K2O was studied experimentally, and its density equals 2.333 g/cm³.